Values from experiment

Q: What superconducting temperature has been measured for Tl2Ba2Ca2Cu3O10 (film, 2223, zero resistance)?
A: 117 K.

Task: give the experimental result for La80Ga20 (amorphous, liquid-quenched metallic glass).
Answer: superconducting temperature 3.8 K

Task: give the experimental result for YBa2Cu3O7 (orthorhombic, printed as O7-x, x near 0).
Answer: superconducting temperature 93 K

Task: give the experimental result for NbN (Fm-3m, film, B1, specimen 23, transition 16.00-16.30 K).
Answer: superconducting temperature 16 K